Reported measurements

Experiments find that Ni0.9Nb0.1 (solid solution, 10 at.% solute, 273 K) has a resistivity of 62 μΩ cm.
Experiments find that Cu (293 K) has a resistivity of 1.724 μΩ cm.
Experiments find that Rh (ideal, residual resistivity subtracted, 250 K) has a resistivity of 3.9 μΩ cm.
Experiments find that Gd (273 K) has a resistivity of 134.5 μΩ cm.
Experiment gives Ti0.8508Mo0.1492 (β, quenched from 1000 C, 298 K) a resistivity of 120 μΩ cm.
Experiment gives Al3Mg2 (polycrystal, β, high residual resistivity, 39.2 uohm cm at 4 K, 300 K) a resistivity of 41.4 μΩ cm.
Experiments find that Pt (1000 K) has a resistivity of 35.473 μΩ cm.
Experiments find that Sb has a resistivity of 40.9 μΩ cm.
Experiments find that Rh (ideal, residual resistivity subtracted, 80 K) has a resistivity of 0.51 μΩ cm.
Experiments find that Ni0.777Fe0.223 (78.5% Ni, air quenched from 1110 F) has a resistivity of 16 μΩ cm.
Experiment gives Fe (electrical conductivity, near room temperature, 298 K) a resistivity of 9.71 μΩ cm.
Experiments find that Ru (P63/mmc, hcp, along c, 800 K) has a resistivity of 16.6 μΩ cm.
Experiments find that ZrB2 (probably sintered sample, 298 K) has a resistivity of 16.6 μΩ cm.
Experiments find that K (bcc, 293 K) has a resistivity of 7.2 μΩ cm.
Experiments find that TaB (Cmcm, CrB type) has a resistivity of 100 μΩ cm.
Experiments find that Ta has a resistivity of 12.41 μΩ cm.
Experiments find that Ca12Al14O32 (electride C12A7:e-, metallic conductivity, approximate, 298 K) has a resistivity of 666.7 μΩ cm.
Experiments find that Cu (180 K) has a resistivity of 0.92 μΩ cm.
Experiments find that Dy (along c, 298 K) has a resistivity of 76.6 μΩ cm.
Experiments find that Ta (electrical conductivity) has a resistivity of 12.5 μΩ cm.
Experiment gives MoSi2 (ceramic, sintered, 0-10% porosity, 293 K) a resistivity of 22 μΩ cm.
Experiments find that Ni0.783Fe0.211W0.006 (composition converted from weight percent, balance Fe) has a resistivity of 25 μΩ cm.
Experiment gives Ti (P63/mmc, hcp (α), along c, 700 K) a resistivity of 126 μΩ cm.
Experiment gives Au0.744Cu0.256 (composition converted from weight percent) a resistivity of 10.8 μΩ cm.
Experiments find that Cu2Mg has a resistivity of 8 μΩ cm.
Experiment gives Sn (tetragonal, in the basal plane, 273 K) a resistivity of 9.09 μΩ cm.
Experiment gives Cu9Al4 (body-centered cubic) a resistivity of 14.2 μΩ cm.
Experiments find that Fe (α, 293 K) has a resistivity of 10 μΩ cm.
Experiments find that Cu0.8785Au0.1215 (400 K) has a resistivity of 7.99 μΩ cm.
Experiment gives Au (electrical conductivity, 298 K) a resistivity of 2.33 μΩ cm.
Experiment gives Rb (293 K) a resistivity of 12.1 μΩ cm.
Experiment gives Fe (bulk metal standard value, 293 K) a resistivity of 9.72 μΩ cm.